Values from experiment

As measured, Mn0.42Zn0.43Fe2.15O4 (200 K) is found to have a magnetic anisotropy constant of -0.0033 MJ/m³. As measured, Ni (approximate value, 298 K) is found to have a magnetic anisotropy constant of -0.005 MJ/m³. NdFe11TiN (298 K) was studied experimentally, and its magnetic anisotropy constant equals 6.7 MJ/m³. Mn0.49Zn0.45Fe2.06O4 (90 K) was studied experimentally, and its magnetic anisotropy constant equals -0.0037 MJ/m³.